In the laboratory, LiAlFPO4 (at 589 nm, amblygonite, single value) shows a refractive index of 1.6.

According to lab measurements, Tl2Cu(SO4)2(H2O)6 (at 589 nm, middle principal value) has a refractive index of 1.6096.

According to lab measurements, Al2O3 (ceramic) has a refractive index of 1.756.

In the laboratory, (NH4)8Th(SO4)6(H2O)2 (middle principal value) shows a refractive index of 1.533.

According to lab measurements, BaCu3(VO4)2(OH)2 (at 589 nm, vésignieite, least principal value) has a refractive index of 2.04.

In the laboratory, ZnS (at 514 nm) shows a refractive index of 2.4.

In the laboratory, CsBr (at 35000 nm, 300 K) shows a refractive index of 1.5856.

According to lab measurements, Fe2O3 (R-3c, α, hematite, rounded value) has a refractive index of 2.9.